Reported measurements

As measured, Cr2(SO4)3(H2O)18 (cubic, 298 K) is found to have a density of 1.7 g/cm³.
Mg1.76Fe0.24SiO4 (olivine) was studied experimentally, and its density equals 3.4 g/cm³.
As measured, MnNbOF5(H2O)4 (powder, orthorhombic) is found to have a density of 2.9 g/cm³.
As measured, FeS (hexagonal) is found to have a density of 4.8 g/cm³.